Reported measurements

- Re3P4 (Fe3Se4 type): unit cell (measured) a = 12.18 Å, b = 3.01 Å, c = 6.04 Å
- MgO: unit cell (measured) a = 4.2 Å